- YAlO3 (perovskite): unit cell (experimental) a = 5.33 Å, b = 7.37 Å, c = 5.18 Å
- NaNbO3 (P4/mbm, phase II, tetragonal, 873 K): unit cell (experimental) a = 5.56 Å, c = 3.94 Å
- Rb2NaYCl6 (tetragonal elpasolite): unit cell (experimental) a = 10.57 Å, c = 10.63 Å
- TaSe2 (α): unit cell (experimental) a = 3.43 Å, c = 12.74 Å
- Zr7Ni10 (orthorhombic): unit cell (experimental) a = 12.38 Å, b = 9.19 Å, c = 9.22 Å
- LiTaO3 (powder, undoped, melt Li/Ta 0.951): unit cell (experimental) a = 5.16 Å, c = 13.78 Å
- TiB (TiB type (Bm), FeB type, Pnma setting): unit cell (experimental) a = 6.12 Å, b = 3.06 Å, c = 4.56 Å
- MnGaF5 (α, MnCrF5 type): unit cell (experimental) a = 15.43 Å, b = 7.41 Å, c = 6.26 Å